Experimental results

LiAlSi4O10 (petalite, mean linear, polycrystalline aggregate, 293 to 1073 K) was studied experimentally, and its linear thermal expansion coefficient equals -0.3 10⁻⁶/K. SiO2 (quartz, mean over range including alpha-beta transition, 293 to 873 K) was studied experimentally, and its linear thermal expansion coefficient equals 21 10⁻⁶/K. TaC (Fm-3m, B1) was studied experimentally, and its linear thermal expansion coefficient equals 6.04 10⁻⁶/K. LiYF4 (I41/a, in the basal plane, 300 K) was studied experimentally, and its linear thermal expansion coefficient equals 13.3 10⁻⁶/K. As measured, Sb (R-3m, A7, along c) is found to have a linear thermal expansion coefficient of 17 10⁻⁶/K. As measured, ZnGeP2 (along c, 573 to 873 K) is found to have a linear thermal expansion coefficient of 8.08 10⁻⁶/K. As measured, Ag (600 K) is found to have a linear thermal expansion coefficient of 21.4 10⁻⁶/K. As measured, Co (Fm-3m, fcc, 703 K) is found to have a linear thermal expansion coefficient of 14.2 10⁻⁶/K. VC0.46 (hexagonal, 298 to 1273 K) was studied experimentally, and its linear thermal expansion coefficient equals 5.92 10⁻⁶/K. SrThO3 (ceramic, 298 to 1273 K) was studied experimentally, and its linear thermal expansion coefficient equals 10.49 10⁻⁶/K. As measured, Al (300 K) is found to have a linear thermal expansion coefficient of 23.024 10⁻⁶/K. Al2O3 (polycrystal, α, 273 to 600 K) was studied experimentally, and its linear thermal expansion coefficient equals 6.93 10⁻⁶/K. Mg(OH)2 (along c) was studied experimentally, and its linear thermal expansion coefficient equals 45 10⁻⁶/K. As measured, Os (hexagonal, along c, 298 K) is found to have a linear thermal expansion coefficient of 5.8 10⁻⁶/K. La10Si5AlO26.5 (P63/m, ceramic, apatite, 91.6% dense, 473 to 1173 K) was studied experimentally, and its linear thermal expansion coefficient equals 9.08 10⁻⁶/K. Mo (Im-3m, bcc, 293 to 373 K) was studied experimentally, and its linear thermal expansion coefficient equals 4.98 10⁻⁶/K.